Measurements on Pb4FeSb6S14 (at 579 nm, jamesonite, along c) yield a reflectance of 38.7 %.
By experiment, one obtains for Al0.804Ga0.196As (at 399.9 nm, pseudo-optical function, no surface overlayer correction) a reflectance of 37.9 %.
By experiment, one obtains for PdCu3 (P4mm, at 546 nm, nielsenite) a reflectance of 60.85 %.
By experiment, one obtains for Au (film, at 550 nm, fresh thick layer) a reflectance of 81.7 %.